Experimental results

- Cu2FeGeTe4 (monoclinic): unit cell (measured) a = 10.313 Å, b = 4.035 Å, c = 7.434 Å
- PrAs (Fm-3m, NaCl type): unit cell (measured) a = 6.009 Å
- Mn1.63Ti1.37O4 (Fd-3m, spinel): unit cell (measured) a = 8.66 Å
- Lu2Cl2C (R-3m, 3R): unit cell (measured) a = 3.602 Å, c = 27.16 Å